Measured properties

[measured] Mo2C (hexagonal, listed as melting or decomposition): melting point = 2500 °C
[measured] MgCl2(H2O)6 (quasi-congruent): melting point = 117 °C
[measured] Pb (fcc): melting point = 327.4 °C
[measured] EuCl3 (decomposes under 1 atm Ar): melting point = 623 °C
[measured] P (α white): melting point = 44.1 °C
[measured] LiTaO3 (R3c): melting point = 1650 °C
[measured] Na2SO4(H2O)10: melting point = 32.4 °C
[measured] Ca12Al14O33 (cubic, congruent, in air of ordinary humidity, contains some hydroxyl): melting point = 1392 °C
[measured] InTeCl: melting point = 453 °C
[measured] CaF2 (fluorite): melting point = 1398 °C
[measured] HfSi (orthorhombic): melting point = 2200 °C
[measured] Sb2O3 (valentinite): melting point = 655 °C
[measured] Ni: melting point = 1470 °C
[measured] MoO3 (orthorhombic): melting point = 782 °C
[measured] ZnSe: melting point = 1526 °C
[measured] Mo2C: melting point = 2500 °C
[measured] KBrO3 (trigonal): melting point = 350 °C
[measured] As2S3 (orpiment): melting point = 315 °C
[measured] BaBiO3 (approximate, congruent, in air or oxygen, slightly oxygen deficient): melting point = 1125 °C
[measured] Ni: melting point = 1454 °C
[measured] Tb2GeSe5: melting point = 1050 °C
[measured] AuPb2 (I4/mcm, CuAl2 type, incongruent (peritectic)): melting point = 253 °C
[measured] Ge3H8: melting point = -101.8 °C
[measured] PbMoO4 (wulfenite): melting point = 1060 °C
[measured] Pd2.8S (incongruent (peritectic)): melting point = 635 °C
[measured] BaMg4 (incongruent): melting point = 598 °C
[measured] NiSi2 (cubic): melting point = 993 °C
[measured] MgSO4(H2O)7 (incongruent): melting point = 48.4 °C
[measured] Na3ZrF7: melting point = 850 °C
[measured] KCoCl3: melting point = 343 °C
[measured] HfO2 (Fm-3m, CaF2 type): melting point = 2777 °C
[measured] W0.951Re0.049: melting point = 3350 °C